Values from experiment

- C (graphite): density (experimental) 2.21 g/cm³
- Bi2Te3 (363 K): density (experimental) 7.692 g/cm³
- CsFe(SO4)2(H2O)12 (alum, 298 K): density (experimental) 2.065 g/cm³
- U (orthorhombic, theoretical density from unit cell, 298 K): density (experimental) 19.06 g/cm³
- CaAl2(CO3)2(OH)4(H2O)3 (alumohydrocalcite, calculated from unit cell): density (experimental) 2.213 g/cm³
- TiO2 (P42/mnm, rutile, specific gravity of mineral): density (experimental) 4.2 g/cm³
- Cs2Nb4O11 (Pnn2): density (experimental) 4.785 g/cm³
- Ag3PO4 (cubic, 298 K): density (experimental) 6.37 g/cm³
- Ca4.5Si6O16(OH)(H2O)5 (Cm, normal 11 Å tobermorite, tobermorite-2M (MDO2), c-unique monoclinic cell, gamma 123.18 deg): density (experimental) 2.511 g/cm³
- Cu2GeSe3 (tetragonal, X-ray density from lattice parameters): density (experimental) 5.63 g/cm³
- Ca2Mn2(OH)4B4O7(OH)2 (Pbam, roweite): density (experimental) 2.93 g/cm³
- Sr(NO2)2 (298 K): density (experimental) 2.8 g/cm³
- NiS (hexagonal, 298 K): density (experimental) 5.5 g/cm³
- SiO2 (low tridymite): density (experimental) 2.26 g/cm³
- TiC: density (experimental) 4.8 g/cm³
- K2SeO4 (orthorhombic, 293 K): density (experimental) 3.066 g/cm³
- LaCl3 (hexagonal, 298 K): density (experimental) 3.84 g/cm³
- Ca3Cr2(SiO4)3 (uvarovite): density (experimental) 3.85 g/cm³
- Cu2CdGeS4 (orthorhombic, from X-ray cell): density (experimental) 4.6067 g/cm³
- Bi (R-3m, arsenic structure): density (experimental) 9.75 g/cm³
- Se (amorphous, black vitreous): density (experimental) 4.28 g/cm³
- Cs3MnCl5 (I4/mcm, Cs3CoCl5 type): density (experimental) 3.3 g/cm³
- Ga2O3 (β): density (experimental) 5.94 g/cm³
- Cu (cubic, 298 K): density (experimental) 8.96 g/cm³
- NaCaAlF6(H2O) (C2/c, pachnolite, calculated from unit cell): density (experimental) 2.983 g/cm³
- SrSO4 (celestite, given as specific gravity): density (experimental) 3.97 g/cm³
- K2Mg2(SO4)3 (298 K): density (experimental) 2.829 g/cm³
- KOH (α, 298 K): density (experimental) 2.12 g/cm³
- LiI (Eu-activated, 298 K): density (experimental) 4.08 g/cm³
- P4O6: density (experimental) 2.14 g/cm³
- ZnSO4(H2O)1 (monoclinic): density (experimental) 3.195 g/cm³
- Fe2N: density (experimental) 7.08 g/cm³